[experimental] Eu2CoMnO6 (double perovskite): unit cell = a = 5.34 Å, b = 5.592 Å, c = 7.598 Å
[experimental] KF (fcc, extrapolated from room temperature to static limit, zero-point motion removed, 0 K): unit cell = a = 5.3 Å
[experimental] Nd0.18Sm0.18Ca0.553Sr0.087MnO3 (polycrystal, orthorhombic): unit cell = a = 5.369 Å, b = 5.37 Å, c = 7.58 Å
[experimental] V11Ge8: unit cell = a = 13.41 Å, b = 16.09 Å, c = 5.02 Å
[experimental] TlF (orthorhombic, deformed NaCl type): unit cell = a = 5.18 Å, b = 5.495 Å, c = 6.08 Å
[experimental] KMgF3 (Pm-3m, cubic perovskite): unit cell = a = 3.973 Å
[experimental] TaC0.91 (γ, fcc): unit cell = a = 4.456 Å
[experimental] Na2Pd3O4 (orthorhombic): unit cell = b = 5.47 Å
[experimental] Ni0.64Ga0.36 (I4/mmm, δ, In type, face-centred tetragonal cell): unit cell = a = 3.76 Å, c = 3.39 Å
[experimental] LaFeO3 (powder, 298 K): unit cell = a = 5.563 Å, b = 7.855 Å, c = 5.556 Å
[experimental] TbPO4 (monazite): unit cell = a = 6.6 Å, b = 6.82 Å, c = 6.31 Å
[experimental] BaTm0.5Pa0.5O3 (Fm-3m, (NH4)3FeF6 type): unit cell = a = 8.692 Å
[experimental] Kr (Fm-3m, fcc, 89 K): unit cell = a = 5.709 Å
[experimental] BeCl2 (orthorhombic): unit cell = a = 5.36 Å, b = 9.86 Å, c = 5.26 Å
[experimental] Cu0.5Rh0.5 (cF4): unit cell = a = 3.727 Å
[experimental] K2Bi8Se13 (α, triclinic cell): unit cell = a = 13.768 Å, b = 12.096 Å, c = 4.166 Å
[experimental] Gd2Fe17N3: unit cell = a = 8.69 Å, c = 12.66 Å
[experimental] BeO (hexagonal): unit cell = a = 2.69 Å, c = 4.37 Å
[experimental] LaNi5 (P6/mmm, polycrystal, CaCu5 type, phase within multiphase as-cast La4MgNi19 alloy): unit cell = a = 5.021 Å, c = 3.983 Å
[experimental] NaFe3(SO4)2(OH)6 (natrojarosite, synthetic): unit cell = c = 16.747 Å
[experimental] Zr0.85Ca0.15O1.85 (Fm-3m, fluorite, solid solution formed at 1600 C): unit cell = a = 5.131 Å
[experimental] CeBe13 (Fm-3c, NaZn13 type): unit cell = a = 10.378 Å
[experimental] ZrO2 (P42/nmc, film, tetragonal, phase in plasma-sprayed ZrO2-CaO coating, may contain Ca): unit cell = a = 3.596 Å, c = 5.177 Å
[experimental] Ca(Yb0.5Nb0.5)O3 (perovskite, monoclinic): unit cell = a = 4.01 Å, b = 4 Å, c = 4.01 Å
[experimental] Gd5Rh3 (P63/mcm, Mn5Si3 type, high-temperature form): unit cell = a = 8.244 Å, c = 6.455 Å
[experimental] NaAlSi2O6(H2O) (analcite, cubic): unit cell = a = 13.7 Å
[experimental] S (orthorhombic, 293 K): unit cell = a = 10.51 Å, b = 12.94 Å, c = 24.6 Å
[experimental] Cs: unit cell = a = 6.13 Å
[experimental] CoSb2 (marcasite type): unit cell = c = 6.42 Å
[experimental] NaBH4 (face-centred cubic): unit cell = a = 6.15 Å
[experimental] Nd2Te5 (Nd2Te5 type): unit cell = a = 4.409 Å
[experimental] Nd2PbSe4 (cubic): unit cell = a = 8.968 Å